Experimental results

formula & method & refractive index \\
\hline
KCr(SO4)2(H2O)12 (at 589 nm) & experiment & 1.4814 \\
TiO2 (film) & experiment & 2.28 \\